Experimental results

compound	unit cell (experimental)
GdAs (Fm-3m, NaCl type)	a = 5.85 Å
Zn0.4SnMo6S8	a = 9.18 Å, c = 11.37 Å
IrAl (Pm-3m, B2, Ir-rich, nominal 49 at.% Al, ingot alloy)	a = 2.99 Å
Zr(PO4)(H2PO4)(H2O)2 (γ)	a = 5.39 Å, b = 6.64 Å, c = 12.4 Å
CoAl0.3Fe1.7O4 (Fd-3m, powder, cubic spinel, 298 K)	a = 8.37 Å
Li2CO3 (zabuyelite)	a = 8.36 Å, b = 4.96 Å, c = 6.18 Å
TiP2	c = 8.26 Å
CePd2Ga (YPd2Si type)	a = 7.56 Å, b = 7.05 Å, c = 5.79 Å
Pm (P63/mmc, dhcp, 298 K)	a = 3.65 Å, c = 11.66 Å
Ho2O3 (Ia-3, D5_3 (bixbyite type))	a = 10.58 Å
FeTiO3 (R-3, ilmenite)	a = 5.09 Å, c = 14.08 Å
Cu2BaSnS4 (trigonal)	a = 6.37 Å